Table 7. Band gap of some solids
Material	$E_g$ (eV)
CdDy2S4	2.5
Bi2S3	1.3